Measured properties

[measured] Fe0.485Al0.515 (B2, single-exponential fit, for Al): activation energy of diffusion = 3.5 eV
[measured] Ge (for Cd, 1033 to 1188 K): activation energy of diffusion = 4.4 eV
[measured] H3OClO4 (solid, for H, 290 to 304 K): activation energy of diffusion = 0.36 eV
[measured] Ni (for C, 973 to 1573 K): activation energy of diffusion = 1.7 eV
[measured] Si (for As): activation energy of diffusion = 4 eV
[measured] SiC (α, for C, 2123 to 2473 K): activation energy of diffusion = 7.4 eV
[measured] FeO (Fm-3m, polycrystal, wüstite, for Fe, 970 to 1270 K): activation energy of diffusion = 1.3 eV
[measured] Si (mean of several published measurements, for C): activation energy of diffusion = 2.9 eV
[measured] Ni (for Ti): activation energy of diffusion = 2.7 eV
[measured] ZnO (effective diffusivity, Zn-rich conditions, for Li): activation energy of diffusion = 0.98 eV
[measured] Ni (fcc, for T, 125 to 160 K): activation energy of diffusion = 0.4 eV
[measured] SiC (F-43m, β, CVD, 60 ppm Cu, for Si, 2273 to 2573 K): activation energy of diffusion = 9.4 eV